Experimental results

Experiment gives YAlO3 (orthorhombic, along principal axis 1) a linear thermal expansion coefficient of 9.5 10⁻⁶/K.
Experiment gives Mg (slope at 0 C from quadratic length fit, 273 K) a linear thermal expansion coefficient of 25 10⁻⁶/K.
Experiment gives Al4.48Si1.52O9.76 (mullite, undoped sinter-mullite, x = 0.24, along a, 573 to 1173 K) a linear thermal expansion coefficient of 3.9 10⁻⁶/K.
Experiments find that As (R-3m, A7, along c) has a linear thermal expansion coefficient of 40 10⁻⁶/K.
Experiments find that SrO (273 to 1473 K) has a linear thermal expansion coefficient of 13 10⁻⁶/K.
Experiment gives Zr (P63/mmc, α (hcp), 298 K) a linear thermal expansion coefficient of 5.9 10⁻⁶/K.
Experiment gives Pu (Im-3m, ε, bcc, phase stable 479 to 640 C) a linear thermal expansion coefficient of 36 10⁻⁶/K.
Experiments find that Al2O3 (in the basal plane, 273 to 1700 K) has a linear thermal expansion coefficient of 8.2 10⁻⁶/K.
Experiment gives K (polycrystal, 273 to 323 K) a linear thermal expansion coefficient of 85 10⁻⁶/K.
Experiment gives Y3Fe4Al1O12 (polycrystal, 623 K) a linear thermal expansion coefficient of 11 10⁻⁶/K.
Experiments find that Ta (mean coefficient, 293 to 673 K) has a linear thermal expansion coefficient of 6.6 10⁻⁶/K.
Experiments find that SiC (ceramic, porosity 0-5%, 293 to 1255 K) has a linear thermal expansion coefficient of 4 10⁻⁶/K.